Laboratory data

composition	thermal conductivity (measured) [W/(m K)]
Al2O3 (typical value, 273.2 K)	40
Y3Sc2Ga3O12 (Ia-3d, garnet, Ho,Cr,Tm-doped laser crystal)	8.3
ZrSiO4 (I41/amd, ceramic, zircon, 0% porosity, 673 K)	5.02
Be (250 K)	236
Al (fcc, 273 K)	236
KH2PO4 (along c, 312 K)	1.2139
Ni (commercially pure, at 60% of melting temperature)	72
InP (cubic, 250 K)	90
C (graphite, Acheson (artificial) graphite, 123 K)	178
Ru (P63/mmc, hcp)	106
Al (EC grade aluminum, 293 K)	243
Pt0.899Ir0.101 (approximate, composition converted from wt%, 373 K)	31.4
C (polycrystal, graphite, 1273 K)	62.3
W (1500 K)	117
Lu3Al5O12 (101 K)	25.4
ZrO2 (Fm-3m, cubic fluorite)	2.09